As measured, Sb2Se3 (film, hydrazine solution-processed) is found to have an ionisation energy of 4.92 eV. BaO (film, on nickel base) was studied experimentally, and its ionisation energy equals 5 eV. InP ((110) face) was studied experimentally, and its ionisation energy equals 5.68 eV. As measured, AgBr (p-type) is found to have an ionisation energy of 6 eV. Si was studied experimentally, and its ionisation energy equals 5.2 eV. SnO2 (film, undoped, spin-coated) was studied experimentally, and its ionisation energy equals 8.26 eV. As measured, ZnSe (sum of band gap and electron affinity) is found to have an ionisation energy of 6.7 eV. ZnO (n-type, depends on adsorbed gases) was studied experimentally, and its ionisation energy equals 7.3 eV. As measured, CdTe (F-43m, film, (111) face, zincblende, textured film on WSe2, Te-terminated polar face) is found to have an ionisation energy of 5.8 eV. As measured, Mg3Sb2 is found to have an ionisation energy of 3.8 eV. As measured, CaF2 (printed as work function, Fermi energy plus half the gap) is found to have an ionisation energy of 11.96 eV. MgO was studied experimentally, and its ionisation energy equals 9.1 eV. Si ((111) face, cleaved 2x1 surface, from work function plus Fermi level position) was studied experimentally, and its ionisation energy equals 5.15 eV. Cs3Sb (film, photoelectric threshold energy) was studied experimentally, and its ionisation energy equals 2.05 eV. As measured, GaSb is found to have an ionisation energy of 4.76 eV. As measured, Si ((113) face, clean reconstructed surface) is found to have an ionisation energy of 5.3 eV. As measured, BaSnO3 is found to have an ionisation energy of 7.01 eV. TiO2 was studied experimentally, and its ionisation energy equals 7.3 eV. SnO2 was studied experimentally, and its ionisation energy equals 8.6 eV. GaSb (photoemission threshold) was studied experimentally, and its ionisation energy equals 4.8 eV. As measured, Zn2Mo3O8 (film, polycrystalline film) is found to have an ionisation energy of 6.3 eV. GaS was studied experimentally, and its ionisation energy equals 6.5 eV. As measured, Xe (film, solid, 40 K) is found to have an ionisation energy of 9.74 eV. As measured, Bi2O2Se (n-type, valence band level) is found to have an ionisation energy of 5.1 eV.